Laboratory data

composition & method & thermal conductivity [W/(m K)] \\
\hline
S (amorphous, contains a little crystalline sulfur, 273 K) & experiment & 0.2 \\
Bi2S2.91Cl0.09 (polycrystal, orthorhombic, lattice part, textured, perpendicular to pressing direction, >90% dense, 673 K) & experiment & 0.37 \\
Ni (673 K) & experiment & 59 \\
Ag (295.2 K) & experiment & 397 \\
Mn (α, 291 K) & experiment & 7.8 \\
Tl0.22Co4Sb12 (Im-3, filled skutterudite, lattice part, 298 K) & experiment & 2.9 \\
Zr0.5Hf0.5Ni0.5Pd0.5Sn0.99Sb0.01 (half-Heusler, 298 K) & experiment & 3.1 \\
Ge (1200 K) & experiment & 18 \\
Cu0.65Zn0.35 (brass, nominal 65% Cu-35% Zn, 273 K) & experiment & 120 \\
UO2 (ceramic, corrected to zero porosity, 1273 K) & experiment & 3.4 \\
Pr (polycrystal, 373.2 K) & experiment & 13 \\
LiF (293 K) & experiment & 12 \\